Experimental results

As measured, Pb0.98In0.02Te (film, lattice part, n-type polycrystalline film on polyimide, 300 K) is found to have a thermal conductivity of 1.4 W/(m K).
Na0.99Ca0.01Al1.01Si2.99O8 (powder, albite, bulk mineral average, from water-saturated powder) was studied experimentally, and its thermal conductivity equals 2.3 W/(m K).
U (673 K) was studied experimentally, and its thermal conductivity equals 35.83 W/(m K).
Al2O3 (R-3c, corundum (ruby), ruby, about 0.05% Cr; 60-deg orientation, 273 K) was studied experimentally, and its thermal conductivity equals 46 W/(m K).
Al2O3 (sapphire, 77 K) was studied experimentally, and its thermal conductivity equals 962 W/(m K).
As measured, CaF2 (Fm-3m, fluorite, 373 K) is found to have a thermal conductivity of 7.9 W/(m K).
Ni (273 to 373 K) was studied experimentally, and its thermal conductivity equals 92.1 W/(m K).
As measured, V2O5 (373 K) is found to have a thermal conductivity of 3.45 W/(m K).